Mn (293 K) by measurement -> resistivity 143.5 μΩ cm
Th (Fm-3m, fcc, 295 K) by measurement -> resistivity 15.6 μΩ cm
SrRuO3 (Pnma, orthorhombic perovskite, approximate) by measurement -> resistivity 400 μΩ cm
Be (printed as electrical conductivity, 293 K) by measurement -> resistivity 3.21 μΩ cm
SrFeO3 (cubic perovskite, 298 K) by measurement -> resistivity 1000 μΩ cm
Mo2B (film, deposited film, may depend on deposition, 293 K) by measurement -> resistivity 40 μΩ cm
U (α, 298 K) by measurement -> resistivity 30 μΩ cm
Cu (RRR 200, zero field, 293 K) by measurement -> resistivity 1.693 μΩ cm
Au (bonding wire) by measurement -> resistivity 2.3 μΩ cm
Cu (electrical conductivity, hard drawn) by measurement -> resistivity 1.77 μΩ cm
W (1000 K) by measurement -> resistivity 24.93 μΩ cm
Zn (113 K) by measurement -> resistivity 2.2 μΩ cm
Be (along a, 298 K) by measurement -> resistivity 3.13 μΩ cm
Mo0.886Re0.114 (293 K) by measurement -> resistivity 12.2 μΩ cm
Pa (298 K) by measurement -> resistivity 19.3 μΩ cm
WC (printed as conductivity) by measurement -> resistivity 19.2 μΩ cm
Bi (electrical conductivity, 273 K) by measurement -> resistivity 108 μΩ cm